Reported measurements

Experiment gives Cu2FeSnS4 (stannite, centre shift vs Fe, tetrahedral Fe2+, for Fe, 298 K) an isomer shift of 0.57 mm/s.

Experiments find that K4Sn(HPO3)3 (relative to α-Sn, for Sn) has an isomer shift of 1.05 mm/s.